Measured properties

formula, source, formation enthalpy [kJ/mol]
"Cd3As2 (tetragonal, 298 K)", experimental, -41.84
P4O10 (298 K), experimental, -2984
Cr3C2 (298 K), experimental, -88
TeI4 (298 K), experimental, -42